Going from Li2PbGeS4 to LiF, the band gap rises from 2.41 eV to 13.7 eV. Li2Mg2Ge2S6 is a wide-gap material. Its band gap is approximately 3.18 eV. Li2CuMo2O8 is a semiconductor whose band gap is around 1.54 eV.